{"formula": "Al (representative value)", "source": "experimental", "Young's modulus [GPa]": 69}
{"formula": "Al2O3 (ceramic, 99.9 wt% alumina)", "source": "experimental", "Young's modulus [GPa]": 386}
{"formula": "Fe", "source": "experimental", "Young's modulus [GPa]": 195}
{"formula": "Fe (derived from single-crystal elastic compliances, along [111])", "source": "experimental", "Young's modulus [GPa]": 273}
{"formula": "Ti (hcp)", "source": "experimental", "Young's modulus [GPa]": 120}
{"formula": "Si3N4 (ceramic, hot isostatically pressed, approximate)", "source": "experimental", "Young's modulus [GPa]": 310}
{"formula": "Al2O3 (polycrystal, commercial fibre, density 3.88 g/cm3)", "source": "experimental", "Young's modulus [GPa]": 373}
{"formula": "SiC (CVD material)", "source": "experimental", "Young's modulus [GPa]": 490}
{"formula": "SiC (ceramic, alpha, sintered, negligible porosity, 298 K)", "source": "experimental", "Young's modulus [GPa]": 406}
{"formula": "SiO2 (amorphous, film, deposited from TEOS)", "source": "experimental", "Young's modulus [GPa]": 70}
{"formula": "CaSO4 (anhydrite)", "source": "experimental", "Young's modulus [GPa]": 87}
{"formula": "TiB2 (polycrystal, purity > 98%, 296 K)", "source": "experimental", "Young's modulus [GPa]": 565}
{"formula": "Cu (minimum over crystal directions, 298 K)", "source": "experimental", "Young's modulus [GPa]": 67}
{"formula": "V2AlC", "source": "experimental", "Young's modulus [GPa]": 235}
{"formula": "Cu (approximate value)", "source": "experimental", "Young's modulus [GPa]": 130}
{"formula": "Al (polycrystal, tube, 291 K)", "source": "experimental", "Young's modulus [GPa]": 72}